Experimental results

[measured] BaAl2Si3O10(H2O)4 (edingtonite, orthorhombic, natural mineral, Böhlet Mine): unit cell = a = 9.55 Å, b = 9.665 Å, c = 6.523 Å
[measured] Pb5(PO4)3OH (apatite): unit cell = a = 9.88 Å, c = 7.41 Å
[measured] Fe (Fm-3m, γ (fcc), 99.46% iron, 1158 K): unit cell = a = 3.653 Å
[measured] Ni3Ta2S8 (Nb2Pd3Se8 type): unit cell = a = 14.092 Å, b = 10.078 Å, c = 3.314 Å
[measured] TlI (cubic): unit cell = a = 4.206 Å
[measured] EuGe2 (P-3m1, powder, EuGe2 type): unit cell = a = 4.095 Å, c = 4.998 Å
[measured] BaAl3(PO4)(PO3OH)(OH)6 (R3m, gorceixite): unit cell = a = 7.036 Å, c = 17.282 Å
[measured] NaCu5S3 (P6322, hexagonal): unit cell = a = 6.978 Å, c = 7.209 Å